| Material | $E_g$ (eV) |
|---|---|
| CuBi2O4 | 1.75 |
| AgIO3 | 3.4 |
| MgO | 7.8 |
| KSr4B3O9 | 3.91 |